Values from experiment

Measurements on Na0.7Pb0.15NbO3 (perovskite, solubility limit, x = 0.30) yield a ferroelectric Curie temperature of 200 °C.
Measurements on Sr2Ta2O7 yield a ferroelectric Curie temperature of -80 °C.
Measurements on NaSr2Nb5O15 yield a ferroelectric Curie temperature of 270 °C.
By experiment, one obtains for Ba0.91Ca0.09Zr0.14Ti0.86O3 a ferroelectric Curie temperature of 61 °C.
By experiment, one obtains for Ba0.856Ca0.144Hf0.0832Ti0.9168O3 (ceramic, approximate) a ferroelectric Curie temperature of 106 °C.
By experiment, one obtains for K0.45Sr0.55La0.03Nb1.64O4.92 (composition is that of the melt) a ferroelectric Curie temperature of 119 °C.
By experiment, one obtains for Sr0.48Ba0.52Nb2O6 a ferroelectric Curie temperature of 116 °C.
By experiment, one obtains for LiTaO3 (congruent composition, Ta-rich, approximate) a ferroelectric Curie temperature of 600 °C.
By experiment, one obtains for (Ba0.865Ca0.135Ti0.91Zr0.09O3)0.3(BiFeO3)0.7 (ceramic) a ferroelectric Curie temperature of 335.5 °C.
By experiment, one obtains for BaZr0.15Ti0.85O3 (ceramic, temperature of permittivity maximum at 1 kHz) a ferroelectric Curie temperature of 67 °C.
Measurements on SrTeO3 (upper limit; ferroelectric only above 312 C) yield a ferroelectric Curie temperature of 485 °C.
Measurements on BaTiO3 (loss of piezoelectric properties) yield a ferroelectric Curie temperature of 120 °C.